By experiment, one obtains for Al (20 K) a linear thermal expansion coefficient of 0.229 10⁻⁶/K.
By experiment, one obtains for LiBr (Fm-3m, NaCl structure, 100 K) a linear thermal expansion coefficient of 29.7 10⁻⁶/K.
By experiment, one obtains for Tl (in the basal plane, 273 to 373 K) a linear thermal expansion coefficient of 30 10⁻⁶/K.
By experiment, one obtains for CrB2 (1300 to 2300 K) a linear thermal expansion coefficient of 11.8 10⁻⁶/K.
By experiment, one obtains for Y0.99Nd0.01VO4 (I41/amd, zircon, Nd-doped, nominally 1 at%, along c) a linear thermal expansion coefficient of 11.37 10⁻⁶/K.
Measurements on Y (polycrystal, hcp, typical values, averaged from single-crystal data, 293 K) yield a linear thermal expansion coefficient of 11.3 10⁻⁶/K.
By experiment, one obtains for GaAs (300 to 600 K) a linear thermal expansion coefficient of 6.2 10⁻⁶/K.
By experiment, one obtains for Si (cubic, 298 K) a linear thermal expansion coefficient of 2.6 10⁻⁶/K.
By experiment, one obtains for HgBr (along a, 200 K) a linear thermal expansion coefficient of 42.8 10⁻⁶/K.
Measurements on Cu yield a linear thermal expansion coefficient of 16 10⁻⁶/K.
By experiment, one obtains for SiC (ceramic, sintered) a linear thermal expansion coefficient of 4.32 10⁻⁶/K.
Measurements on Sn (tetragonal, in the basal plane) yield a linear thermal expansion coefficient of 16.77 10⁻⁶/K.
By experiment, one obtains for ZrO2 (ceramic, monoclinic, mean up to the stated temperature) a linear thermal expansion coefficient of 7.7 10⁻⁶/K.
Measurements on PuO2 (1200 K) yield a linear thermal expansion coefficient of 11.61 10⁻⁶/K.
By experiment, one obtains for Pb (chemical lead, commercial purity, 291 to 373 K) a linear thermal expansion coefficient of 29.3 10⁻⁶/K.
By experiment, one obtains for GaAs (rounded guide value) a linear thermal expansion coefficient of 5.7 10⁻⁶/K.